composition	unit cell (experimental)
Ga2Se3 (approximately zincblende type (B3))	a = 5.43 Å
Se (grey hexagonal)	a = 4.366 Å, c = 4.954 Å
Pd3Pb (Pm-3m, synthetic)	a = 4.02 Å
TiN (Fm-3m, rock-salt, relaxed)	a = 4.242 Å
YBe13	a = 10.24 Å
CrN (Fm-3m, film, rock-salt (B1-NaCl type), sputtered at -80 V bias, stressed, poorly crystallized)	a = 4.15 Å
HgS (P3221, cinnabar)	a = 4.145 Å, c = 9.496 Å
MnTa3S6 (P6322, powder, ordered 2s-NbS2 superstructure)	a = 5.757 Å, c = 12.697 Å
Ba7Al13 (P-3m1, trigonal, listed as BaAl2, stoichiometry later revised to Ba7Al13)	a = 6.099 Å
Tl2Ca3Ba2Cu4O12 (2324-phase, nominal formula, oxygen content not determined; analysed cations Tl2.1Ca2.6Ba2Cu3.8)	a = 3.85 Å, c = 42 Å
(PbO)3(H2O) (P4/mnc, tetragonal)	a = 8.016 Å, c = 9.389 Å
La0.3Sr0.7Ti0.55Co0.45O3 (Pm-3m, powder, cubic perovskite, 298 K)	a = 3.867 Å
NpSi2 (tetragonal)	a = 3.96 Å, c = 13.67 Å
MgNH4PO4(H2O)6 (struvite)	a = 6.95 Å, b = 6.1 Å, c = 11.18 Å
Cr3Os (Pm-3n, Cr3Si type)	a = 4.677 Å
PbCl2 (C23)	a = 4.534 Å, b = 7.622 Å, c = 9.044 Å